Laboratory data

formula	reflectance (lab-measured) [%]
Cu (at 590.4 nm, 298 K)	81.4
NiSb (P63/mmc, at 625 nm, breithauptite, natural mineral, polished section, unpolarised, mean over grains)	54.1
CoAsS (at 370 nm, cobaltite, natural mineral, mean value, unpolarised light)	46.2
CaF2 (at 108000 nm, fluorite)	20.2
Ag3SbS3 (at 600 nm, pyrargyrite, maximum)	31
CdTe (F-43m, at 64935 nm, zincblende, reststrahlen peak at 154 cm-1, 80 K)	98
Pb3Bi2S6 (lillianite, visible)	45
Ta (at 308 nm)	40.4
Cu3AsS4 (at 540 nm, enargite, minimum)	25
Fe (at 600 nm, polished, near-normal incidence)	57.5
Al (at 950 nm)	90
Pd (at 600 nm)	61.5
ZnS (P63mc, at 540 nm, wurtzite 2H, natural mineral)	16.6
AgPb4Sb4S10 (at 420 nm, zoubekite, R1, anisotropic section)	38.6
As2S3 (amorphous, at 30000 nm)	29
Cu3Se2 (at 470 nm, umangite, in the basal plane)	15.8
MnO2 (at 420 nm, pyrolusite, minimum)	19
MgAl2O4 (spinel)	8
Cu12Sb4S13 (I-43m, at 640 nm, tetrahedrite, natural mineral, polished section)	31
W (at 10600 nm)	95.5
Ag (at 316 nm, minimum of reflectance)	4.2
HgS (metacinnabar, rounded value)	25
Al (film, at 10000 nm, evaporated film)	98.1
Cu6Hg3Sb4S12 (at 660 nm, gruzdevite)	31.9
UO2 (at 625 nm, uraninite, natural mineral, mean value, in air)	14
Ag4SeS (at 550 nm, aguilarite, orthorhombic, read from measured dispersion curve)	35
C (P63/mmc, at 550 nm, graphite, in the basal plane)	21.5
CaO (at 589 nm)	8.7
Cu26V2As6S32 (P-43n, at 540 nm, colusite)	30
Ag2S (P21/c, at 400 nm, acanthite)	32.8
HgS (at 580 nm, cinnabar, R1, lower of two polarisations)	27.7
CuSe (klockmannite, green light, polished section, in the basal plane)	18.5